## Al2O3 (ceramic, 99.99% purity, 293 to 1273 K)
Measured results
linear thermal expansion coefficient: 8.5 10⁻⁶/K

## WSi2 (tetragonal)
Measured results
linear thermal expansion coefficient: 6.5 10⁻⁶/K